Experimental results

| composition | transverse speed of sound [m/s], lab-measured |
|---|---|
| SnSe | 1250 |
| MgO (along [100]) | 6600 |
| BaTiO3 (ceramic, poled ceramic, constant D (piezoelectrically stiffened), 298 K) | 3160 |
| TiN (film, 298 K) | 5110 |